In the laboratory, PbWO4 (specific gravity) shows a density of 8.235 g/cm³. According to lab measurements, Zr(IO3)4 (P4/n) has a density of 5.01 g/cm³.